Reported measurements

## Li3KSn2Si12O30 (brannockite)
Lab-measured results
density: 3 g/cm³

## Cs (78 K)
Lab-measured results
density: 2 g/cm³

## InCl2 (orthorhombic)
Lab-measured results
density: 3.6 g/cm³

## Se (alpha)
Lab-measured results
density: 4.4 g/cm³

## TlInGeSe4 (monoclinic, calculated from X-ray cell)
Lab-measured results
density: 5.7 g/cm³

## CaCO3 (Pnma, aragonite, given as specific gravity)
Lab-measured results
density: 2.9 g/cm³

## Fe2S3 (given as specific gravity)
Lab-measured results
density: 4.3 g/cm³

## AlN (P63mc, ceramic, wurtzite, hot-pressed at 1980 C, listed as 100% dense)
Lab-measured results
density: 3.2 g/cm³

## La2SnSe5 (tetragonal)
Lab-measured results
density: 6.2 g/cm³

## TiO2 (white pigment)
Lab-measured results
density: 3.8 g/cm³

## W (theoretical (fully dense))
Lab-measured results
density: 19 g/cm³

## ZnInTe2 (tetragonal)
Lab-measured results
density: 6.4 g/cm³

## Bi2Sr2CaCu2O8 (ceramic, Bi2212, maximum density of ceramics, approximate)
Lab-measured results
density: 6.5 g/cm³

## AuCl
Lab-measured results
density: 7.6 g/cm³

## P3N5
Lab-measured results
density: 2.8 g/cm³

## PuAg3 (hexagonal)
Lab-measured results
density: 11 g/cm³

## CuSbS2 (chalcostibite, natural mineral, specific gravity)
Lab-measured results
density: 5 g/cm³

## Fe2O(SO4)2(H2O)7 (amarantite, 298 K)
Lab-measured results
density: 2.2 g/cm³

## CaZnAsO4(OH) (austinite)
Lab-measured results
density: 4.1 g/cm³

## Ti2O3 (R-3c, corundum structure)
Lab-measured results
density: 4.6 g/cm³

## Co
Lab-measured results
density: 8.9 g/cm³

## NaBePO4 (beryllonite, specific gravity of mineral)
Lab-measured results
density: 2.8 g/cm³

## Ca10(PO4)6(OH)2 (hydroxyapatite, calculated from unit cell)
Lab-measured results
density: 3.2 g/cm³

## K4Sn3Se8 (orthorhombic, X-ray density)
Lab-measured results
density: 4.1 g/cm³

## Zn3As2 (tetragonal)
Lab-measured results
density: 5.6 g/cm³

## ZrC (cubic, theoretical)
Lab-measured results
density: 6.6 g/cm³

## NpF6 (orthorhombic)
Lab-measured results
density: 5 g/cm³

## Gd (P63/mmc, hcp, 273 K)
Lab-measured results
density: 8 g/cm³

## HPO3
Lab-measured results
density: 2.2 g/cm³

## Al2O3 (corundum)
Lab-measured results
density: 4 g/cm³

## Th2N2Te (I4/mmm, U2N2Sb type, X-ray density)
Lab-measured results
density: 9.4 g/cm³

## Se2S6
Lab-measured results
density: 2.4 g/cm³